AlAs (F-43m, sphalerite, mean, from lattice parameter data, 300 to 1100 K) | measured | linear thermal expansion coefficient 5.2 10⁻⁶/K